Values from experiment

[experimental] Pt (film, at 400 nm, freshly evaporated opaque film): reflectance = 66 %